Laboratory data

| composition | core-level binding energy [eV], measured |
|---|---|
| Nd (4d, doublet unresolved, for Nd) | 120.5 |